Experimental results

By experiment, one obtains for Ba2BiInS5 (Cmc21, powder, diffuse reflectance, 298 K) an optical gap of 1.55 eV. By experiment, one obtains for Ag0.18Cu0.82InSe2 (film, solar-cell absorber, average in depletion region, external quantum efficiency) an optical gap of 1.0 eV. Measurements on Si0.891H0.109 (amorphous, film, a-Si:H, 10.9 at.% H, deposited at 120 C) yield an optical gap of 1.92 eV. Measurements on GaAs (amorphous, film, hydrogenated, glow discharge, optical absorption, 298 K) yield an optical gap of 1.34 eV. By experiment, one obtains for InP (film, 1.7e+20 carriers per cm³, n-type, Se-doped, Burstein-Moss shifted photoluminescence edge, photoluminescence edge, 300 K) an optical gap of 1.91 eV. By experiment, one obtains for RuP2 (direct, 300 K) an optical gap of 0.8 eV. Measurements on CdS (film, In-doped, spray-deposited at 355 °C, optical transmittance) yield an optical gap of 2.42 eV. Measurements on GaP (film, microcrystalline, 50 nm thick, grown at 380 C, optical absorption) yield an optical gap of 2.2 eV. Measurements on Si (film, hydrogenated microcrystalline (uc-Si:H), approximate) yield an optical gap of 1.1 eV. Measurements on EuS (absorption edge, optical absorption, 298 K) yield an optical gap of 1.64 eV. Measurements on CuGa2O4 (amorphous, film, as-deposited by RF sputtering, not crystallized, Tauc plot) yield an optical gap of 3.59 eV. By experiment, one obtains for RhSe2 (Pnma, polycrystal, IrSe2 structure, n-type) an optical gap of 0.6 eV. Measurements on Fe2O3 (R-3c, film, hematite, direct transition assumed, CVD film grown 22 cm from precursor, Tauc plot) yield an optical gap of 2.16 eV. By experiment, one obtains for GaTe (film, from photocurrent half-maximum wavelength, photoconductivity spectra) an optical gap of 1.45 eV. By experiment, one obtains for InP an optical gap of 1.42 eV. By experiment, one obtains for Cu0.205Zn0.1618Sn0.122S0.0928Se0.4185 (film, solar cell absorber on stainless steel, composition by EDX, Tauc plot from EQE) an optical gap of 1.14 eV. By experiment, one obtains for Zn0.91Cd0.09O (P63mc, film, wurtzite, electrodeposited, annealed at 300 C, optical transmittance) an optical gap of 3.18 eV. By experiment, one obtains for Al0.66Ta0.34O1.84 (amorphous, film, metal ratio given, oxygen content from full oxidation) an optical gap of 4.15 eV. By experiment, one obtains for BN (film, CVD, deposited above 570 C) an optical gap of 5.8 eV. By experiment, one obtains for C (amorphous, film, ta-C, tetrahedral amorphous carbon, sp3 fraction above 80%) an optical gap of 2.5 eV. By experiment, one obtains for BiOBr (powder, tetragonal, particles with dominant {010} facets, UV-vis diffuse reflectance) an optical gap of 2.95 eV. Measurements on Cd0.97Ag0.03O (film, direct allowed Tauc fit, nominal Ag content, Tauc plot) yield an optical gap of 2.37 eV. Measurements on As2S3 (amorphous, photon energy where absorption coefficient is 100 cm-1, optical absorption, 300 K) yield an optical gap of 2.28 eV. By experiment, one obtains for PbS (from absorption threshold wavelength, 295 K) an optical gap of 0.43 eV.